{"formula": "Re (298 K)", "source": "experimental", "heat capacity [J/(mol K)]": 27}
{"formula": "Mg (mean specific heat)", "source": "experimental", "heat capacity [J/(mol K)]": 24.79}
{"formula": "CrB2 (hexagonal)", "source": "experimental", "heat capacity [J/(mol K)]": 50.7}
{"formula": "Y3Al5O12 (Ia-3d, garnet, doped with 1 at% Nd, 300 K)", "source": "experimental", "heat capacity [J/(mol K)]": 350}
{"formula": "Ge (listed as cv, 300 K)", "source": "experimental", "heat capacity [J/(mol K)]": 24.7}
{"formula": "ZnSO4 (298 K)", "source": "experimental", "heat capacity [J/(mol K)]": 99.06}
{"formula": "NiFe2O4 (298 K)", "source": "experimental", "heat capacity [J/(mol K)]": 159.17}
{"formula": "NaN3 (298 K)", "source": "experimental", "heat capacity [J/(mol K)]": 76.61}